Experimental results

When Mo2Ge3 (incongruent, peritectic) is measured, the melting point is 1520 °C.